Laboratory data

Q: What unit cell has been measured for ThPd3 (P63/mmc, powder, D0_24 (TiNi3 type), annealed powder)?
A: a = 5.86 Å, c = 9.83 Å.

Task: give the experimental result for NiInCrO4 (Fd-3m, spinel).
Answer: unit cell a = 8.56 Å